Measured properties

formula, source, superconducting temperature [K]
CeIr3, experimental, 3.34
"Tl0.8Pr0.6Sr1.6CuO5 (approximate, nominal oxygen content, oxygen deficient)", experimental, 40
"Tl2Ba2CaCu2O8 (film, Tl-2212, approximate, on CeO2-buffered R-plane sapphire)", experimental, 98
LaY, experimental, 1.7
YBa2Cu3O7 (Cu1212), experimental, 93
"HoNi2B2C (reentrant, superconductivity suppressed between 4.7 and 6 K)", experimental, 8
"Hf (P63/mmc, hcp)", experimental, 0.13
"Mo6Se8Yb1.2 (R-3, Mo6PbS8 type)", experimental, 6.2
AuAl2, experimental, 0.15982
Be5Ir, experimental, 1.5
"Ge2La (I41/amd, ThSi2 type (tI12))", experimental, 2.6
"Nb3Al (Pm-3n, A15, highest reported)", experimental, 19
"Mo (amorphous, film)", experimental, 8.8
"Zn (transition midpoint, zero field, EPT-76 scale)", experimental, 0.851
"Tl2Ba2CuO6 (Tl-2201, optimally doped)", experimental, 90
"HgBa2CaCu2O6 (Hg-1212, oxygen content nominal)", experimental, 127
Re3Zr, experimental, 7.4
EuBa2Cu3O7 (oxygen content 7-x), experimental, 96
"Pr2Ba4Cu7O15 (polycrystal, zero resistance; oxygen-deficient (O15-delta), vacuum-reduced 72 h)", experimental, 22
Ba2HoCu3O7 (one rounded value for the whole rare-earth series), experimental, 90
"NbN (film, 10 nm thick film, mean-field Tc from fluctuation fit)", experimental, 13.31
"Nb0.5Ti0.5 (β (bcc), approximate, composition around 50 at% Ti)", experimental, 9.5
"YBa2Cu3O7 (orthorhombic 123, approximate)", experimental, 90
YBa2Cu4O8 (midpoint of specific heat jump), experimental, 80